Values from experiment

Task: give the experimental result for Ni0.96Co0.04.
Answer: saturation magnetostriction -36 10⁻⁶

Task: give the experimental result for Co0.8Fe2.2O4 (along [111], 298 K).
Answer: saturation magnetostriction 120 10⁻⁶

Task: give the experimental result for Ni3Fe (disordered fcc, atomically disordered, along [111], 298 K).
Answer: saturation magnetostriction 5 10⁻⁶

Task: give the experimental result for CoFe2O4 (along [111], 298 K).
Answer: saturation magnetostriction 120 10⁻⁶

Q: What saturation magnetostriction has been measured for Ni (semi-hard temper)?
A: -35 10⁻⁶.

Q: What saturation magnetostriction has been measured for Fe2.44Ti0.56O4 (along [100], 77 K)?
A: 1000 10⁻⁶.

Task: give the experimental result for Fe0.552Ni0.448 (polycrystal, fcc, 46 wt% Ni, 293 K).
Answer: saturation magnetostriction 25.4 10⁻⁶

Q: What saturation magnetostriction has been measured for Fe0.81Ga0.19 (polycrystal, directionally grown rod, 50 mm from start, along rod axis, strong <001> texture, 60 MPa compressive prestress)?
A: 305 10⁻⁶.

Q: What saturation magnetostriction has been measured for Fe51Ni49?
A: 25 10⁻⁶.

Task: give the experimental result for Fe0.933Si0.067 (3.5% Si, taken as weight percent, along [111], 293 K).
Answer: saturation magnetostriction -2.3 10⁻⁶

Task: give the experimental result for Fe (along [111]).
Answer: saturation magnetostriction -18.8 10⁻⁶

Q: What saturation magnetostriction has been measured for Dy (78 K)?
A: 1400 10⁻⁶.

Q: What saturation magnetostriction has been measured for Ni83.3Co0.8Mn13.7 (polycrystal, slowly cooled, ordered, 290 K)?
A: -0.6 10⁻⁶.

Task: give the experimental result for (MnO)27(MgO)30(Fe2O3)43 (nominal oxide composition, along [100], 300 K).
Answer: saturation magnetostriction -34.6 10⁻⁶

Q: What saturation magnetostriction has been measured for YCo3 (polycrystal, value is 3/2 lambda_s, not lambda_s, 298 K)?
A: 1 10⁻⁶.

Q: What saturation magnetostriction has been measured for CoFe2O4 (spinel, along [100])?
A: -590 10⁻⁶.

Q: What saturation magnetostriction has been measured for CoFe2O4 (ceramic, peak value, ball-milled powder, sintered 1350 C 24 h, not field-annealed)?
A: -200 10⁻⁶.

Task: give the experimental result for CrO2 (powder, single-domain recording particles).
Answer: saturation magnetostriction 1 10⁻⁶

Q: What saturation magnetostriction has been measured for Mn0.4Co0.6Fe2O4 (along [100], 298 K)?
A: -200 10⁻⁶.

Task: give the experimental result for Er3Fe5O12 (Ia-3d, garnet, along [111], 78 K).
Answer: saturation magnetostriction -19.4 10⁻⁶

Q: What saturation magnetostriction has been measured for Fe0.894Si0.106 (along [111], 293 K)?
A: 2 10⁻⁶.

Task: give the experimental result for Fe0.894Si0.106 (along [100], 77 K).
Answer: saturation magnetostriction -7 10⁻⁶

Q: What saturation magnetostriction has been measured for Co0.1Ni0.9Fe2O4 (spinel, along [111])?
A: -38.6 10⁻⁶.